{"formula": "W0.75Re0.25 (25 wt% Re)", "source": "measured", "density [g/cm³]": 19.65}
{"formula": "Be3Al2Si6O18 (beryl, natural gem)", "source": "measured", "density [g/cm³]": 2.69}
{"formula": "Cs2SO4 (333 K)", "source": "measured", "density [g/cm³]": 4.222}
{"formula": "FeAlPO5 (monoclinic, calculated from X-ray cell)", "source": "measured", "density [g/cm³]": 3.14}
{"formula": "Be3Al2Si6O18 (P6/mcc, beryl, 298 K)", "source": "measured", "density [g/cm³]": 2.724}
{"formula": "Ac2O3 (P-3m1, hexagonal La2O3 type)", "source": "measured", "density [g/cm³]": 9.19}
{"formula": "K (specific gravity relative to water, 293 K)", "source": "measured", "density [g/cm³]": 0.86}
{"formula": "CaZn2(PO4)2(H2O)2 (scholzite, measured specific gravity)", "source": "measured", "density [g/cm³]": 3.13}